By experiment, one obtains for HoRu2Si2 (for Ho) an ordered moment of 9.2 μB. By experiment, one obtains for GdAlO3 (below 0.83 of the Néel temperature, for Gd) an ordered moment of 6.1 μB.